Lu2S3 (Er3ScS6 type, high-pressure form) was studied experimentally, and its unit cell equals a = 11.049 Å, b = 3.845 Å, c = 10.813 Å.
SrCo2Ti2Fe8O19 (P63/mmc, film, M-type hexaferrite, site-distribution parameter delta = 0) was studied experimentally, and its unit cell equals a = 5.87 Å, c = 23.05 Å.
As measured, NbO2 (tetragonal) is found to have a unit cell of a = 13.71 Å, c = 5.985 Å.
As measured, CeOs4As12 (Im-3, filled skutterudite) is found to have a unit cell of a = 8.53 Å.
Co3Sn2S2 (rhombohedral, 300 K) was studied experimentally, and its unit cell equals a = 5.369 Å.
B (tetragonal, (B12)8B4) was studied experimentally, and its unit cell equals a = 8.75 Å.
C60 (fcc three-dimensional polymer, quenched after treatment at 13 GPa and 900 K) was studied experimentally, and its unit cell equals a = 11.7 Å.
ZnGeP2 was studied experimentally, and its unit cell equals a = 5.465 Å.
As measured, GaN (P63mc, film, wurtzite, on sapphire) is found to have a unit cell of a = 3.189 Å, c = 5.185 Å.
Fe (Fm-3m, γ (fcc)) was studied experimentally, and its unit cell equals a = 3.63 Å.
As measured, Na0.2Ba5.6Si46 (Si46 clathrate) is found to have a unit cell of a = 10.261 Å.
As measured, Ba0.05Nd0.95CoO3 (powder, pseudocubic perovskite, doubled pseudocubic cell, nominal oxygen content) is found to have a unit cell of a = 7.586 Å.
PbTe (doped with 0.87 at.% Bi) was studied experimentally, and its unit cell equals a = 6.458 Å.
As measured, GdB4 (P4/mbm, UB4 type) is found to have a unit cell of a = 7.144 Å, c = 4.048 Å.
As measured, GdSi1.4 (GdSi2 type) is found to have a unit cell of a = 4.09 Å, b = 4.01 Å, c = 13.44 Å.
As measured, UO (cF8) is found to have a unit cell of a = 4.93 Å.
As measured, Na3AlF6 (cryolite, monoclinic) is found to have a unit cell of b = 5.61 Å, c = 7.8 Å.
As measured, FeB2Mo2 (P4/mbm, Si2U3 type) is found to have a unit cell of a = 5.782 Å, c = 3.148 Å.
SiC (α, hexagonal) was studied experimentally, and its unit cell equals a = 3.073 Å, c = 15.08 Å.
ZrZn2 (Fd-3m, cubic) was studied experimentally, and its unit cell equals a = 7.39 Å.
As measured, Na2Fe5Si8O22(OH)2 (riebeckite) is found to have a unit cell of a = 9.811 Å, b = 18.013 Å, c = 5.326 Å.
As measured, LaFeO3 (GdFeO3 type, Pbnm setting) is found to have a unit cell of a = 5.556 Å, b = 5.563 Å, c = 7.854 Å.
As measured, SiO2 (α-tridymite) is found to have a unit cell of a = 9.88 Å, b = 17.1 Å, c = 16.3 Å.
LuFeO3 (orthorhombic) was studied experimentally, and its unit cell equals a = 5.213 Å, b = 5.547 Å.